Researchers measured ZnS (bulk macrocrystals) and found that its band gap is 3.6 eV.
When Bi2O3 (direct, 77 K) is measured, the band gap is 3.1 eV.
When Gd2O3 (Ia-3, bixbyite) is measured, the band gap is 5.3 eV.
Researchers measured SiC (R3m, 15R, indirect, exciton gap) and found that its band gap is 3.0 eV.
Researchers measured As2Se3 (amorphous) and found that its band gap is 1.8 eV.
When InAs (gap at the Γ point) is measured, the band gap is 0.4 eV.
Researchers measured Si (indirect, 300 K) and found that its band gap is 1.1 eV.
Researchers measured GaN (P63mc, wurtzite, 300 K) and found that its band gap is 3.4 eV.